Reported measurements

When Ba3ZnTa2O9 (ceramic, perovskite, microwave, about 7 GHz) is measured, the static permittivity is 29. Researchers measured RbCl (Fm-3m, NaCl structure, at 1.6 kHz, 298 K) and found that its static permittivity is 4.8.